V3Ga
Band gap: 0 eV

Zn3Pb3TeV2O14
Band gap: 3.68 eV

V4O7
Band gap: 0.15 eV

VNi2Al
Band gap: 0 eV

Al10V
Band gap: 0 eV

V5O9
Band gap: 0.2 eV